Experimental results

## KI (Fm-3m, NaCl type, from X-ray Debye-Waller factors, diffraction)
Lab-measured results
Debye temperature: 118 K

## TaC0.78 (Fm-3m, B1, computed per mole of metal atoms only, calorimetric)
Lab-measured results
Debye temperature: 418 K

## Si (diffraction, 293 K)
Lab-measured results
Debye temperature: 543 K

## NaBr (Fm-3m, NaCl structure, near 0 K, elastic, 0 K)
Lab-measured results
Debye temperature: 224 K

## Ar (solid, calculated from measured elastic constants, elastic)
Lab-measured results
Debye temperature: 97 K

## Ni (calorimetric)
Lab-measured results
Debye temperature: 456 K

## Cd (fitted to heat capacity curve, calorimetric)
Lab-measured results
Debye temperature: 168 K

## Sc (low-temperature limit)
Lab-measured results
Debye temperature: 352 K

## WC (per gram-atom of alloy, calorimetric)
Lab-measured results
Debye temperature: 621 K

## V0.97Fe0.03O2 (from heat capacity at 50-100 K, calorimetric)
Lab-measured results
Debye temperature: 750 K

## ReO3 (cubic, from Hill average of single-crystal elastic constants, elastic, 293 K)
Lab-measured results
Debye temperature: 576 K

## Sm
Lab-measured results
Debye temperature: 148 K